Measured properties

[measured] Co (freezing point): melting point = 1492 °C